Values from experiment

Researchers measured Pu (β, I2/m setting; high-temperature phase, above 125 C) and found that its unit cell is a = 9.284 Å, b = 10.463 Å, c = 7.859 Å.

Researchers measured ErCr3S6 (orthorhombic) and found that its unit cell is b = 10.87 Å.

Researchers measured Cu2ZnSiS4 (orthorhombic) and found that its unit cell is a = 7.435 Å.

Researchers measured SnSe (GeSe type, 298 K) and found that its unit cell is a = 4.46 Å, b = 4.19 Å, c = 11.57 Å.

Researchers measured Dy14C4O2I24 and found that its unit cell is a = 9.73 Å, b = 10.33 Å, c = 16.77 Å.

When Na3As (hexagonal) is measured, the unit cell is a = 5.098 Å, c = 9 Å.

When OsB2.2 (orthorhombic, approximate composition) is measured, the unit cell is b = 2.872 Å.

When AgAlGe4S10 (monoclinic) is measured, the unit cell is a = 6.798 Å, b = 38.416 Å, c = 6.812 Å.

Researchers measured Al11Cr2 (orthorhombic) and found that its unit cell is a = 12.4 Å, b = 34.6 Å, c = 20 Å.

Researchers measured MgSO4(H2O)4 (leonhardtite, 298 K) and found that its unit cell is a = 5.922 Å, b = 13.604 Å, c = 7.905 Å.

Researchers measured Si (powder, NIST standard value) and found that its unit cell is a = 5.431 Å.

Researchers measured Si (α, cF8, 298 K) and found that its unit cell is a = 5.431 Å.

When Au0.45Sb0.55Li (ordered Zintl phase) is measured, the unit cell is a = 6.434 Å.

Researchers measured Y2Pb3Sn3S12 (orthorhombic) and found that its unit cell is a = 3.902 Å, b = 20.1 Å, c = 11.517 Å.

Researchers measured CaTiO3 (GdFeO3-type perovskite, ambient conditions) and found that its unit cell is a = 5.378 Å, b = 5.442 Å, c = 7.64 Å.

When Ca(Ca0.5Os0.5)O3 (orthorhombic perovskite) is measured, the unit cell is a = 5.73 Å, b = 7.87 Å, c = 5.8 Å.

Researchers measured Be (cubic, high-temperature phase, above 1250 C) and found that its unit cell is a = 2.55 Å.

Researchers measured U3O8 (high temperature form, trigonal, orthohexagonal cell axes) and found that its unit cell is a = 6.82 Å, c = 4.14 Å.

Researchers measured Nb0.9Mo0.1Se2 (P63/mmc, 2Ha-NbS2 type) and found that its unit cell is a = 3.426 Å, c = 12.55 Å.

Researchers measured Ge0.4Na0.6Sb0.6Te1.6 (cubic, metastable, quenched) and found that its unit cell is a = 6.215 Å.

When Sb2Te3 (R-3m, 300 K) is measured, the unit cell is a = 4.275 Å, c = 30.49 Å.

Researchers measured Ni10P3Sn5 (Ni10P3Sn5 type, triclinic, annealed at 700 °C, in Ni-P-Sn multiphase sample) and found that its unit cell is c = 10.118 Å.

When PbZr0.52Ti0.48O3 (film, tetragonal perovskite) is measured, the unit cell is a = 4.05 Å, c = 4.14 Å.

Researchers measured Fe2SiO4 (fayalite) and found that its unit cell is b = 4.81 Å.